Measured properties

GaAs (cubic -43m) by measurement -> piezoelectric coefficient d14 2.6 pC/N
SiO2 (quartz) by measurement -> piezoelectric coefficient d14 0.727 pC/N
Li2SO4(H2O) (monoclinic, unique axis taken as z, 293 K) by measurement -> piezoelectric coefficient d14 3.77 pC/N
KH2AsO4 (298 K) by measurement -> piezoelectric coefficient d14 17.1 pC/N
KH2PO4 (tetragonal paraelectric, 298 K) by measurement -> piezoelectric coefficient d14 1.3 pC/N
RbH2PO4 by measurement -> piezoelectric coefficient d14 4.5 pC/N
SiO2 (quartz) by measurement -> piezoelectric coefficient d14 -0.67 pC/N
AgGaSe2 by measurement -> piezoelectric coefficient d14 9 pC/N
KH2AsO4 (I-42d, tetragonal, 298 K) by measurement -> piezoelectric coefficient d14 25 pC/N
Bi12SiO20 (cubic, point group T) by measurement -> piezoelectric coefficient d14 40 pC/N
SiO2 (α-quartz, left-handed quartz) by measurement -> piezoelectric coefficient d14 0.7 pC/N
ZnS by measurement -> piezoelectric coefficient d14 3.18 pC/N
CdTe (77 K) by measurement -> piezoelectric coefficient d14 1.7 pC/N
RbH2AsO4 (tetragonal I, 298 K) by measurement -> piezoelectric coefficient d14 9.9 pC/N
InAs (F-43m, zincblende, 300 K) by measurement -> piezoelectric coefficient d14 1.14 pC/N
La3Ta0.5Ga5Al0.5O14 (langasite type) by measurement -> piezoelectric coefficient d14 4.19 pC/N
SiO2 (quartz, right-handed quartz, 298 K) by measurement -> piezoelectric coefficient d14 -0.67 pC/N
NH4H2AsO4 (tetragonal, paraelectric, 298 K) by measurement -> piezoelectric coefficient d14 41 pC/N
NaClO3 (cubic, 298 K) by measurement -> piezoelectric coefficient d14 2.07 pC/N
NH4H2PO4 (298 K) by measurement -> piezoelectric coefficient d14 1.73 pC/N
ZnS (cubic) by measurement -> piezoelectric coefficient d14 3 pC/N
NH4H2PO4 (approximate, 298 K) by measurement -> piezoelectric coefficient d14 1.7 pC/N
La3Ga5SiO14 (langasite) by measurement -> piezoelectric coefficient d14 -6.01 pC/N
NH4H2PO4 by measurement -> piezoelectric coefficient d14 1.76 pC/N
La3Ta0.5Ga5.5O14 (langasite type) by measurement -> piezoelectric coefficient d14 3.68 pC/N
Bi12GeO20 (I23, sillenite) by measurement -> piezoelectric coefficient d14 33.9 pC/N
GaSb by measurement -> piezoelectric coefficient d14 -2.9 pC/N